Experimental results

Mg2SiO4 (Pnma, forsterite, printed as specific gravity) | experimental | density 3.27 g/cm³
TaBr4 | experimental | density 5.77 g/cm³
Na3AlF6 (cryolite, monoclinic) | experimental | density 2.9 g/cm³
AgMnO4 (P21/c, monoclinic (H0_9)) | experimental | density 4.507 g/cm³
CaSO4 (Cmcm, anhydrite, calculated from cell) | experimental | density 3 g/cm³
Sr (cubic) | experimental | density 2.64 g/cm³
BaBr2 (Pnma, C23) | experimental | density 4.781 g/cm³
Ce2SiO4Se (orthorhombic, calculated from X-ray cell, 153 K) | experimental | density 6.01 g/cm³
BaHPO4 (listed as specific gravity) | experimental | density 4.165 g/cm³
BiSI | experimental | density 6.6 g/cm³
SiC (α, hexagonal) | experimental | density 3.2 g/cm³
MoO2.4F0.6 (Pm-3m, cubic ReO3 structure, X-ray density from cell) | experimental | density 4.22 g/cm³